Experimental results

[measured] CaTiSiO5 (at 589 nm, sphene, least principal value): refractive index = 1.915
[measured] KAlSiO4 (at 589 nm, middle principal value): refractive index = 1.54
[measured] CaBa(CO3)2 (at 589 nm, alstonite, natural crystal, Alston, greatest principal value): refractive index = 1.672
[measured] Pb5(AsO4)3Cl (at 589 nm, mimetesite, along c): refractive index = 2.12
[measured] Cu (film, at 1690 nm, evaporated): refractive index = 0.58
[measured] Li2K4Si6O15 (at 589 nm, middle principal value): refractive index = 1.5125
[measured] NaAlSi3O8 (P-1, at 589 nm, albite, middle principal value): refractive index = 1.532
[measured] Pb (at 1064 nm): refractive index = 2.97